{"formula": "Hg (solid, latent heat of sublimation, 200 K)", "source": "lab-measured", "cohesive energy [eV per atom]": 0.65}
{"formula": "Rb2O", "source": "lab-measured", "cohesive energy [eV per atom]": 2.58}
{"formula": "Ga (standard sublimation enthalpy)", "source": "lab-measured", "cohesive energy [eV per atom]": 2.82}
{"formula": "Si (sublimation energy per atom)", "source": "lab-measured", "cohesive energy [eV per atom]": 4.9}
{"formula": "Ge (heat of sublimation)", "source": "lab-measured", "cohesive energy [eV per atom]": 3.98}
{"formula": "KCl", "source": "lab-measured", "cohesive energy [eV per atom]": 3.24}
{"formula": "KAlSi2O6 (leucite, 298 K)", "source": "lab-measured", "cohesive energy [eV per atom]": 5.7718}
{"formula": "Co (sublimation energy)", "source": "lab-measured", "cohesive energy [eV per atom]": 4.44}